Laboratory data

La4Ge3Se10S2 (rhombohedral) by measurement -> unit cell a = 20.07 Å, c = 8.35 Å
Cu (film, approximate, sputtered film) by measurement -> unit cell a = 3.6 Å